InSb (300 K) by measurement -> zone-centre LO phonon 191 cm⁻¹
KI by measurement -> zone-centre LO phonon 138 cm⁻¹
GaAs (298 K) by measurement -> zone-centre LO phonon 285 cm⁻¹
GaN (F-43m, 3C, zero-pressure value of linear fit) by measurement -> zone-centre LO phonon 743 cm⁻¹
CdSe (P63mc, wurtzite, A1) by measurement -> zone-centre LO phonon 213 cm⁻¹
In0.53Ga0.47As (F-43m, zincblende, InAs-type mode, 298 K) by measurement -> zone-centre LO phonon 236 cm⁻¹
CdTe (F-43m, zinc-blende, 80 K) by measurement -> zone-centre LO phonon 173 cm⁻¹
Si by measurement -> zone-centre LO phonon 526 cm⁻¹